{"formula": "LaNbO4 (C2/c, fergusonite, undoped, on cooling, 298 to 773 K)", "source": "measured", "linear thermal expansion coefficient [10⁻⁶/K]": 14}